Values from experiment

composition, source, superconducting temperature [K]
In0.11WO3 (hexagonal), experimental, 2.8
"ZrP1.54S0.46 (P4/nmm, PbFCl type)", experimental, 3.5
Tl0.5Bi0.5Ca0.8Y0.2Sr2Cu2O7 (nominal composition), experimental, 102
"Ti0.985Rh0.015 (α martensite, as-cast)", experimental, 1.6